Laboratory data

## Gd3CoFe3GeO12
Lab-measured results
Curie temperature: 350 K

## Fe0.722Mn0.034Al0.244 (Fm-3m, DO3, ordered alloy)
Lab-measured results
Curie temperature: 761 K

## PbFe12O19 (P63/mmc, magnetoplumbite)
Lab-measured results
Curie temperature: 725 K

## GdFe10Mn2 (I4/mmm, ThMn12 type)
Lab-measured results
Curie temperature: 445 K

## LiFeTiO4 (spinel, not the sample quenched from 1000 C)
Lab-measured results
Curie temperature: 400 K

## Co2MnGe
Lab-measured results
Curie temperature: 905 K

## NdFe4As12
Lab-measured results
Curie temperature: 14.6 K

## MnBi
Lab-measured results
Curie temperature: 628 K

## Rb2AgF4 (approximate)
Lab-measured results
Curie temperature: 20 K

## Eu3Fe5O12 (garnet)
Lab-measured results
Curie temperature: 562.4 K

## GdTiO3 (ferrimagnetic)
Lab-measured results
Curie temperature: 34 K

## HoCo11Ti (I4/mmm, ThMn12 type)
Lab-measured results
Curie temperature: 1073 K

## Sr1.61La0.26Ba0.13FeMoO6 (I4/m, polycrystal, tetragonal double perovskite)
Lab-measured results
Curie temperature: 410 K

## La1.2Sr1.5Ca0.3Mn2O7 (3D ferromagnetic ordering)
Lab-measured results
Curie temperature: 75 K

## Dy (helix to planar ferromagnet)
Lab-measured results
Curie temperature: 87 K

## Cr5S6
Lab-measured results
Curie temperature: 303 K

## Fe3GeTe2 (monolayer, approximate value)
Lab-measured results
Curie temperature: 20 K

## Ba3Co2Fe24O41 (Z-type hexaferrite)
Lab-measured results
Curie temperature: 683 K

## Fe5B2P (tetragonal, stoichiometric phase)
Lab-measured results
Curie temperature: 628 K

## Ni3Al
Lab-measured results
Curie temperature: 41.5 K

## TbFe10V2 (I4/mmm, ThMn12 type)
Lab-measured results
Curie temperature: 570 K

## U3Sb4
Lab-measured results
Curie temperature: 149 K

## Fe86B14 (amorphous)
Lab-measured results
Curie temperature: 556 K

## La0.7Sr0.2Ca0.05Li0.05Mn0.95V0.05O3
Lab-measured results
Curie temperature: 266 K